Experimental results

compound & method & defect level below the conduction band [eV] \\
\hline
Si (Fd-3m, diamond structure, donor, approximate, for P) & experiment & 0.045 \\
Si (nitrogen-related level, as-grown float-zone n-type, for N) & experiment & 0.28 \\
Si (muonium donor (0/+), bond-centred site, thermal ionization energy, near-intrinsic p-type, for Mu) & experiment & 0.21 \\
Si (acceptor, substitutional Mn, for Mn) & experiment & 0.43 \\
Si (acceptor, substitutional, for Pd) & experiment & 0.23 \\
InP (acceptor, Fe2+/Fe3+, In site, Gibbs free energy at room temperature, for Fe, 298 K) & experiment & 0.49 \\
GaP (donor, for Si, 4 K) & experiment & 0.08 \\
Si (donor, oxygen-related thermal donor formed at 450 C, n-type, field-enhanced emission, for oxygen donor) & experiment & 0.13 \\
SiC (P63mc, film, 4H, acceptor, cubic Si site, n-type epilayer, for Ti) & experiment & 0.17 \\
GaAs (muonium donor, 0/+, tetrahedral site, thermal ionization energy, tentative assignment, for Mu, 600 to 950 K) & experiment & 0.45 \\
GaAs (off-centre substitutional O, first electron level, negative-U centre, for O) & experiment & 0.14 \\
Si (for Au substitutional-Au interstitial pair) & experiment & 0.44 \\
ZnSe (film, for Se vacancy) & experiment & 0.3 \\
Si (proton-irradiated n-type, annealed at 250 K, for Cs-Ci pair (substitutional and interstitial carbon)) & experiment & 0.18 \\
AgCl (donor E', thermal activation energy, chalcogenide ion presumed on halide site, for Se) & experiment & 0.08 \\
Si (for boron-oxygen complex) & experiment & 0.23 \\